Values from experiment

composition	heat capacity (lab-measured) [J/(mol K)]
Pb (298 K)	26.71
KMg3(AlSi3O10)F2 (fluorphlogopite)	352
KIO3 (298 K)	106.4
Al (273 K)	23.47
Tl2O3 (300 K)	107.1
Cr (mean over range, 273 to 373 K)	23.4
CoSO4(H2O)7 (298 K)	390
Ti (hcp)	25.3